Si (film, polycrystalline film, 2.0 um thick) | measured | Young's modulus 137 GPa
Fe (α, 293 K) | measured | Young's modulus 211 GPa
La (hexagonal, 298 K) | measured | Young's modulus 38.4 GPa
Al2O3 (ceramic, fine-grained) | measured | Young's modulus 416 GPa
C (graphite, whisker, tensile modulus along whisker axis) | measured | Young's modulus 1000 GPa
NH4H2PO4 (45° z-cut length expander, along [110]) | measured | Young's modulus 19.3 GPa
Si3N4 (ceramic, sintered with Y2O3 additive) | measured | Young's modulus 276 GPa
Ti0.497Ni0.503 (polycrystal, austenite, 200 um shape-memory fiber, annealed at 773 K and quenched) | measured | Young's modulus 67 GPa